In the laboratory, Re (standard sublimation enthalpy, 298 K) shows a cohesive energy of 774 kJ/mol.

In the laboratory, Pt shows a cohesive energy of 565.7 kJ/mol.

According to lab measurements, Co (heat of atomization) has a cohesive energy of 439 kJ/mol.

According to lab measurements, Nd (heat of atomisation) has a cohesive energy of 328 kJ/mol.

According to lab measurements, Li (Im-3m, bcc, sublimation enthalpy) has a cohesive energy of 161 kJ/mol.

According to lab measurements, Tc (sublimation enthalpy at 298 K, 298 K) has a cohesive energy of 675 kJ/mol.

According to lab measurements, Mn (enthalpy of atomization) has a cohesive energy of 280.7 kJ/mol.

In the laboratory, Si (enthalpy of atomisation) shows a cohesive energy of 455.6 kJ/mol.

According to lab measurements, In (enthalpy of atomization) has a cohesive energy of 244 kJ/mol.

According to lab measurements, Ar (solid, standard enthalpy of sublimation) has a cohesive energy of 7.6 kJ/mol.

According to lab measurements, Mo (Im-3m, bcc, standard enthalpy of atomisation) has a cohesive energy of 659 kJ/mol.

In the laboratory, Pr (enthalpy of atomization from standard state, 298 K) shows a cohesive energy of 356 kJ/mol.

According to lab measurements, C (α-graphite, sublimation enthalpy to monatomic gas) has a cohesive energy of 715 kJ/mol.

According to lab measurements, Re (P63/mmc, hcp, enthalpy of formation of gas at 298 K, 298 K) has a cohesive energy of 769.9 kJ/mol.

In the laboratory, K (standard sublimation enthalpy, 298 K) shows a cohesive energy of 89 kJ/mol.

According to lab measurements, Tl (sublimation enthalpy) has a cohesive energy of 182 kJ/mol.

In the laboratory, Li (sublimation enthalpy to monatomic gas at 298 K, 298 K) shows a cohesive energy of 159.3 kJ/mol.

In the laboratory, Co (atomization enthalpy at 298 K, 298 K) shows a cohesive energy of 425 kJ/mol.

In the laboratory, Ba shows a cohesive energy of 181 kJ/mol.

In the laboratory, Na (sublimation enthalpy, standard state) shows a cohesive energy of 108 kJ/mol.

In the laboratory, Sc (atomisation enthalpy at 298 K, from standard state, 298 K) shows a cohesive energy of 377.8 kJ/mol.

In the laboratory, Ti (atomization enthalpy of standard state, 298 K) shows a cohesive energy of 469.9 kJ/mol.

According to lab measurements, Mn (standard enthalpy of atomisation) has a cohesive energy of 280.7 kJ/mol.

According to lab measurements, La (atomisation enthalpy at 298 K from standard-state element, 298 K) has a cohesive energy of 431 kJ/mol.